| composition | Néel temperature [K], experimental |
|---|---|
| Li2VOGeO4 | 2.1 |
| NiO (film, 20 monolayer (100) film on MgO(100)) | 470 |
| YCrO3 (orthorhombic perovskite) | 141 |
| Tb (onset of paramagnetic regime; ferromagnetic at lower temperature) | 230 |